Measurements on Ti3S (incongruent) yield a melting point of 1305 °C.